Laboratory data

MoS2 (P63/mmc, 2H) by measurement -> elastic constant C44 15 GPa
CaMgSiO4 (monticellite (olivine), 298 K) by measurement -> elastic constant C44 50.6 GPa
SiO2 (α-quartz, constant electric field, 298 K) by measurement -> elastic constant C44 58.212 GPa
TiO2 (rutile) by measurement -> elastic constant C44 123.9 GPa
Al2O3 (1800 K) by measurement -> elastic constant C44 107.4 GPa
Be (hcp, lowest temperature with data) by measurement -> elastic constant C44 166.2 GPa
GaAs (F-43m, zincblende, 298 K) by measurement -> elastic constant C44 60 GPa
MnO (350 K) by measurement -> elastic constant C44 78.1 GPa
W (Im-3m, bcc) by measurement -> elastic constant C44 163 GPa
BaB2O4 (β (trigonal), 298 K) by measurement -> elastic constant C44 7.8 GPa
Cu3Au (fcc, ordered) by measurement -> elastic constant C44 66.3 GPa
LiTaO3 (constant field, 298 K) by measurement -> elastic constant C44 96 GPa
Cu0.959Zn0.041 (300 K) by measurement -> elastic constant C44 74.4 GPa
BaTiO3 (tetragonal, 298 K) by measurement -> elastic constant C44 54.35 GPa
NaCl (cubic, 298 K) by measurement -> elastic constant C44 12.8 GPa
Ti0.72V0.28 (Im-3m, bcc, 300 K) by measurement -> elastic constant C44 39.8 GPa
AlN (hexagonal (6mm)) by measurement -> elastic constant C44 118 GPa
Bi2Mn4O10 (mullite-type, 298 K) by measurement -> elastic constant C44 83 GPa
NH4Al(SO4)2(H2O)12 (298 K) by measurement -> elastic constant C44 8.1 GPa
KNbO3 (orthorhombic perovskite, polar axis c, 295 K) by measurement -> elastic constant C44 74 GPa
Mg2Sn (300 K) by measurement -> elastic constant C44 36.6 GPa
Fe3O4 (magnetite, spinel, 298 K) by measurement -> elastic constant C44 95.5 GPa
GaAs (F-43m, zincblende, recommended value, 300 K) by measurement -> elastic constant C44 59.5 GPa
Cr (adiabatic, 500 K) by measurement -> elastic constant C44 98.7 GPa
CsI (298 K) by measurement -> elastic constant C44 6.36 GPa
Na2SO4 (thenardite, 298 K) by measurement -> elastic constant C44 14.8 GPa
SrCl2 (Fm-3m, fluorite, 300 K) by measurement -> elastic constant C44 9.45 GPa
Cu (cubic) by measurement -> elastic constant C44 75.2 GPa
Ge (cubic) by measurement -> elastic constant C44 68 GPa
EuTe (Fm-3m, 77.6 K) by measurement -> elastic constant C44 16.3 GPa
Mg1.826Fe0.162SiO4 (olivine) by measurement -> elastic constant C44 63.9 GPa
Ti0.7163Cr0.2837 (β (bcc), brine quenched) by measurement -> elastic constant C44 47.7 GPa